## Li2CO3 (at 0.2 MHz, 291 K)
Measured results
static permittivity: 4.9